Reported measurements

formula	Vickers hardness (lab-measured) [kgf/mm²]
VC (film, wear-resistant coating)	2600
WC (microhardness)	2450
Fe75P10C15 (amorphous, melt-spun wire)	895